Measured properties

MnP4 (C2/c, monoclinic, eight-layer stacking variant, directly measured density) by measurement -> density 4.1 g/cm³